Measured properties

[experimental] Ca4MgAl5(H2O)Si6O23(OH)3 (pumpellyite): formation enthalpy = -3400 kcal/mol
[experimental] IBr (Cmc21, 298 K): formation enthalpy = -2.5 kcal/mol
[experimental] MgBr2: formation enthalpy = -122 kcal/mol
[experimental] NaOH(H2O): formation enthalpy = -175 kcal/mol